{"formula": "Cs (Im-3m, bcc, equilibrium value at absolute zero)", "source": "experimental", "unit cell": "a = 6.05 Å"}
{"formula": "LaMnO3 (orthorhombic, setting with c longest)", "source": "experimental", "unit cell": "a = 5.539 Å, b = 5.699 Å, c = 7.718 Å"}